Measured properties

| composition | saturation magnetostriction [10⁻⁶], experimental |
|---|---|
| Bi0.5Ca2.5Fe3.75V1.25O12 (along [111], 300 K) | -1.2 |
| Ni (cubic, along [111]) | -24 |
| Y3Fe4.52Sc0.48O12 (along [111], 77 K) | -3.2 |
| MnFe2O4 (Fd-3m, spinel, along [100], 298 K) | -31 |
| Ni0.5Zn0.5Fe2O4 (ceramic) | -11 |
| Fe0.894Si0.106 (along [100], 293 K) | 7 |
| MgFe2O4 (spinel, along [100]) | -10 |
| Tb3Fe5O12 (Ia-3d, garnet, along [100], 196 K) | -10 |
| Y3Fe4.81Al0.19O12 (along [100], 77 K) | -1.4 |
| Tb0.67Dy0.33 (P63/mmc, hcp, under 8.1 MPa axial compressive stress, along b, 77 K) | 5750 |
| CoFe2O4 (along [100]) | -590 |